SiC (F-43m, β, zincblende) by measurement -> density 3.2 g/cm³
CuAl6(PO4)4(OH)8(H2O)4 (turquoise, triclinic) by measurement -> density 2.8 g/cm³
CdTe (zincblende, 300 K) by measurement -> density 5.9 g/cm³
Fe6(PO4)4(OH)5(H2O)6 (C2/c, beraunite) by measurement -> density 3 g/cm³